Researchers measured Tb and found that its melting point is 1360 °C.

When XeO4 (solid, approximate) is measured, the melting point is -40 °C.

Researchers measured Cs0.5K0.5 (minimum of solid-solution melting curve) and found that its melting point is -38 °C.

When Al2O3 (corundum (ruby), ruby, 0.05 wt% chromium oxide doping) is measured, the melting point is 2040 °C.

When UO2 is measured, the melting point is 2870 °C.

When Ti2Ni is measured, the melting point is 984 °C.

Researchers measured Tm and found that its melting point is 1530 °C.

When CaAl12O19 (hibonite, incongruent) is measured, the melting point is 1870 °C.